## ScN (film, 1e+20 carriers per cm³, n-type epitaxial layer, Hall, 300 K)
Experimental results
electron mobility: 150 cm²/(V s)